Experimental results

## Sb2S3 (stibnite)
Measured results
unit cell: a = 11.2 Å, b = 11.28 Å, c = 3.83 Å

## MgSO4(H2O)7 (epsomite)
Measured results
unit cell: a = 11.86 Å, b = 11.99 Å, c = 6.86 Å

## Ni1.7Ge (P63/mmc, NiAs type)
Measured results
unit cell: a = 3.92 Å, c = 5.05 Å

## Ca4Na6(SO4)6F2 (apatite)
Measured results
unit cell: a = 9.39 Å, c = 6.89 Å

## Fe (Fm-3m, fcc, at the alpha-gamma transition, 1184 K)
Measured results
unit cell: a = 3.65 Å

## MoSi2 (P6222, CrSi2 type (C40), high-temperature)
Measured results
unit cell: a = 4.64 Å

## Ca0.5Sr1.5FeReO6 (monoclinic double perovskite)
Measured results
unit cell: a = 5.57 Å, b = 5.53 Å, c = 7.84 Å

## PdAsS (cobaltite type)
Measured results
unit cell: a = 5.95 Å

## WC (hexagonal)
Measured results
unit cell: a = 2.9 Å, c = 2.83 Å

## Bi2BaNb2O9 (I4/mmm, Aurivillius, tetragonal)
Measured results
unit cell: a = 3.94 Å, c = 25.64 Å

## ZrIr2 (Fd-3m, C15)
Measured results
unit cell: a = 7.36 Å

## Ti (αTi (hexagonal))
Measured results
unit cell: a = 2.96 Å, c = 4.69 Å

## Cr (polycrystal, sintered electrolytic Cr, 293.15 K)
Measured results
unit cell: a = 2.88 Å

## Mg0.75Mn0.25Fe2O4 (Fd-3m, spinel, quenched from 1673 K)
Measured results
unit cell: a = 8.42 Å

## (NH4)2KMnF6 (monoclinic distorted elpasolite)
Measured results
unit cell: a = 6.15 Å, b = 6.15 Å, c = 9.35 Å

## FeCr2S4 (Fd-3m, spinel)
Measured results
unit cell: a = 9.99 Å